- Zr (polycrystal, β, for Cr): diffusion prefactor D0 (lab-measured) 0.0385 cm²/s